Reported measurements

compound & method & thermal conductivity [W/(m K)] \\
\hline
Al2O3 (ceramic, 99.8% alumina, commercial grade, 373 K) & experiment & 23 \\